Values from experiment

## U0.9Gd0.1Ga2 (P6/mmm, AlB2 type)
Measured results
Curie-Weiss temperature: 95 K

## TmMn2 (P63/mmc, hexagonal Laves C14)
Measured results
Curie-Weiss temperature: 6 K

## CeNiSn (powder, field-aligned powder, approximate, same value reported across Pt-substituted series, along a)
Measured results
Curie-Weiss temperature: -70 K

## PrCo4B (P6/mmm, CeCo4B type)
Measured results
Curie-Weiss temperature: 462 K

## UAuCu4 (polycrystal, Curie-Weiss fit above about 150 K)
Measured results
Curie-Weiss temperature: -161 K

## CsFeF3 (6H)
Measured results
Curie-Weiss temperature: -85 K

## Co6W6C (η-carbide type)
Measured results
Curie-Weiss temperature: -93 K

## ErCoSn (Pnma, TiNiSi type)
Measured results
Curie-Weiss temperature: 0 K

## TmP
Measured results
Curie-Weiss temperature: -15 K

## CeRu2Ge2
Measured results
Curie-Weiss temperature: -70 K

## HgCr2S4 (Fd-3m, spinel)
Measured results
Curie-Weiss temperature: 142 K

## FeCl2
Measured results
Curie-Weiss temperature: 20 K